Laboratory data

When Cu (liquid metal, 200 K above melting, no ultrasound, with Sn0.703Pb0.297) is measured, the work of adhesion is 0.854 J/m².
When TiC (ceramic, liquid metal, reactive wetting, after 120 min in argon, with Al0.964Cu0.036, 1273 K) is measured, the work of adhesion is 1.483 J/m².
Researchers measured Al2O3 (liquid metal, at metal's melting point, with Pd) and found that its work of adhesion is 0.735 J/m².
Researchers measured C (graphite, liquid metal, with Pr, 1193 K) and found that its work of adhesion is 1.31 J/m².
Researchers measured ZrB2 (liquid metal, with Co) and found that its work of adhesion is 2.1 J/m².
Researchers measured C (diamond, liquid alloy, with Ag0.9955Ti0.0045, 1273 K) and found that its work of adhesion is 1.815 J/m².
Researchers measured ZrO2 (liquid metal, with Ni, 1773 K) and found that its work of adhesion is 0.917 J/m².
When Al2O3 (polycrystal, liquid metal, with Pd) is measured, the work of adhesion is 0.477 J/m².
Researchers measured Ta (film, solid Cu on PVD Ta liner, with Cu) and found that its work of adhesion is 2.17 J/m².
When C (graphite, liquid alloy, with Cu0.9Ti0.1, 1423 K) is measured, the work of adhesion is 2.66 J/m².
Researchers measured C (diamond, liquid metal, with Pb, 1073 K) and found that its work of adhesion is 0.22 J/m².
When Ti2O3 (liquid metal, no Ti added, with Cu, 1423 K) is measured, the work of adhesion is 0.739 J/m².
When TiC (liquid metal (wetting), with Co) is measured, the work of adhesion is 3.64 J/m².
Researchers measured Al2O3 (R-3c, (0001) face, α, liquid metal, in Ar + H2, with Fe) and found that its work of adhesion is 1.55 J/m².
When ZrO2 (liquid metal, with Cu) is measured, the work of adhesion is 0.65 J/m².
Researchers measured Al2O3 (liquid metal, with Cu, 1423 K) and found that its work of adhesion is 0.49 J/m².